Measured properties

In the laboratory, CuCN (in N2) shows a melting point of 473 °C.

According to lab measurements, KAlSi2O6 (leucite) has a melting point of 1690 °C.

According to lab measurements, P (red) has a melting point of 590 °C.

In the laboratory, Ta5Si3 shows a melting point of 2500 °C.

According to lab measurements, H2Te has a melting point of -49 °C.

In the laboratory, K2SiO3 shows a melting point of 980 °C.

According to lab measurements, Al2O3 (α (corundum)) has a melting point of 2050 °C.

In the laboratory, K2W2O7 shows a melting point of 619 °C.

In the laboratory, SnS (maximum melting point, under 25 mm Hg S2) shows a melting point of 882 °C.

According to lab measurements, NbI5 (melts with decomposition) has a melting point of 320 °C.

According to lab measurements, Ca3Bi2 has a melting point of 928 °C.

In the laboratory, ZrB2 (hexagonal) shows a melting point of 3250 °C.

According to lab measurements, NH4Ag4I5 has a melting point of 232 °C.

In the laboratory, (NH4)2FeCl5(H2O) shows a melting point of 234 °C.

According to lab measurements, BaTiO3 (hexagonal, congruent) has a melting point of 1620 °C.

According to lab measurements, NH4NO3 (solid) has a melting point of 170 °C.